Measured properties

| compound | static permittivity, lab-measured |
|---|---|
| Ba5.25Nd8.5Ti18O54 (ceramic, microwave frequency) | 94 |
| CaF2 (303 K) | 6.64 |
| Ba5SrTa4TiO18 (ceramic, microwave) | 34.9 |
| CaAl2Si2O8 (anorthite, at 50 Hz) | 6.9 |